Q: What density has been measured for Li2Cs4Ge2S5(S2)Cl2 (orthorhombic, calculated from the unit cell)?
A: 3.23 g/cm³.

Q: What density has been measured for N2H4(HClO4)(H2O)0.5 (solid)?
A: 1.94 g/cm³.

Q: What density has been measured for Re (P63/mmc, hcp, 293 K)?
A: 21.04 g/cm³.

Task: give the experimental result for CaSO4(H2O)2 (gypsum (alabaster)).
Answer: density 2.3 g/cm³

Q: What density has been measured for NaCa2Si3O8(OH) (pectolite, mineral specific gravity)?
A: 2.86 g/cm³.

Q: What density has been measured for Ce2(SeO4)3 (orthorhombic, 298 K)?
A: 4.456 g/cm³.

Task: give the experimental result for NaHSO4 (given as specific gravity).
Answer: density 2.435 g/cm³

Task: give the experimental result for Ba2Zn2Fe12O22 (Y-type hexagonal ferrite).
Answer: density 5.46 g/cm³